Experimental results

Experiment gives InP (direct) a band gap of 1.4 eV.

Experiment gives Ga2Se3 (F-43m, sphalerite, conductivity and Hall vs temperature) a band gap of 1.98 eV.

Experiments find that Li4HgSn2Se7 (monoclinic) has a band gap of 2.1 eV.

Experiment gives TiO2 (I41/amd, anatase, in the basal plane) a band gap of 3.42 eV.

Experiments find that Al2O3 (α (sapphire)) has a band gap of 8.8 eV.

Experiment gives In2Te3 (F-43m, α, cubic) a band gap of 1.02 eV.

Experiment gives AlN (hexagonal, 0 K) a band gap of 6.28 eV.

Experiments find that Ca2FeReO6 (monoclinic double perovskite, approximate, below 150 K, photoelectron spectroscopy) has a band gap of 0.05 eV.

Experiments find that Si (300 K) has a band gap of 1.11 eV.

Experiment gives Cu2ZnSnSe4 (direct, optical absorption, 300 K) a band gap of 0.96 eV.

Experiment gives ZrO2 a band gap of 5.6 eV.

Experiment gives H2 (solid, solid molecular hydrogen) a band gap of 15.0 eV.